Ag (polycrystal, annealed, at least 99% Ag) by measurement -> Vickers hardness 25 kgf/mm²
CaLa2S4 (ceramic, hot-pressed at 900 C, 99.5% dense) by measurement -> Vickers hardness 570 kgf/mm²
CuFe2S3 (cubanite, natural mineral, 100 g load) by measurement -> Vickers hardness 213 kgf/mm²
MoNbTaVW (polycrystal, cast, hot isostatically pressed and annealed, 298 K) by measurement -> Vickers hardness 553 kgf/mm²
TiN0.6 (bulk, N/Ti close to 0.6) by measurement -> Vickers hardness 1100 kgf/mm²
Cr2O3 (ceramic, sintered) by measurement -> Vickers hardness 2915 kgf/mm²
CuFeS2 (chalcopyrite, natural mineral, mean) by measurement -> Vickers hardness 194 kgf/mm²
Nb3Al (polycrystal, about 100% dense, grain size about 200 nm) by measurement -> Vickers hardness 1073 kgf/mm²
WSi2 by measurement -> Vickers hardness 1074 kgf/mm²
HfC (Fm-3m, fcc B1) by measurement -> Vickers hardness 2900 kgf/mm²
Zr0.8Yb0.2O1.9 (Fm-3m, polycrystal, cubic fluorite, arc-melted, 50 g load, nominal composition) by measurement -> Vickers hardness 1450 kgf/mm²
TiB2 (1373 K) by measurement -> Vickers hardness 600 kgf/mm²
Cu2FeSnS4 (stannite) by measurement -> Vickers hardness 210 kgf/mm²
Pd (fcc, annealed) by measurement -> Vickers hardness 41 kgf/mm²
Si3N4 (ceramic, engineering ceramic, density 3275 kg/m3, 298 K) by measurement -> Vickers hardness 1320 kgf/mm²
Y2C3 by measurement -> Vickers hardness 900 kgf/mm²
MoNbTaW (polycrystal, cast, hot isostatically pressed and annealed, 298 K) by measurement -> Vickers hardness 449 kgf/mm²
Fe2O3 (R-3c, hematite, mean of a range, natural mineral) by measurement -> Vickers hardness 948 kgf/mm²
WB by measurement -> Vickers hardness 3700 kgf/mm²
Pt0.552Rh0.448 (annealed) by measurement -> Vickers hardness 95 kgf/mm²
Mo2C (P63/mmc, hexagonal close-packed L'3, 100 g load) by measurement -> Vickers hardness 1630 kgf/mm²
Mg12Nd (423 K) by measurement -> Vickers hardness 157 kgf/mm²
SiC (ceramic, sintered, approximate typical value, density 3.1 g/cm3) by measurement -> Vickers hardness 2200 kgf/mm²
SiC (HV0.2, 0.2 kgf load) by measurement -> Vickers hardness 3000 kgf/mm²
Ti18Zr18Nb64 (polycrystal, as-cast) by measurement -> Vickers hardness 336 kgf/mm²
Rh (Fm-3m, fcc) by measurement -> Vickers hardness 122 kgf/mm²
Al2O3 (ceramic, HV1, mean value) by measurement -> Vickers hardness 2300 kgf/mm²
Zn (polycrystal, as cast, average of five points) by measurement -> Vickers hardness 51.5 kgf/mm²
Fe2Zr by measurement -> Vickers hardness 436 kgf/mm²
Ag3SbS3 (P21/c, pyrostilpnite, 100 g load) by measurement -> Vickers hardness 107 kgf/mm²
Pb5Sb8S17 (C2/c, plagionite, 100 g load) by measurement -> Vickers hardness 150 kgf/mm²
Mo2C (film, hexagonal) by measurement -> Vickers hardness 1800 kgf/mm²